PdSc has no energy gap: it is a metal.

What is the energy gap of cesium palladium(IV) bromide (Cs₂PdBr₆)? It is about 1.6 eV.